Laboratory data

KClO3 (at 589 nm, monoclinic, greatest principal value) by measurement -> refractive index 1.523